Another example is Cd₃In₂Te₆, with a bandgap of about 1.16 eV. Cadmium iron oxide possesses a bandgap of approximately 2.3 eV.